Table 8. Band gap of some solids
Material	Eg (eV)
Cr5Ru3	0
CdCr2S4	1.6
CrO3	2.0
CrSb2	0.16